Laboratory data

La10Si6O27 (ceramic, in air) was studied experimentally, and its linear thermal expansion coefficient equals 9.7 10⁻⁶/K.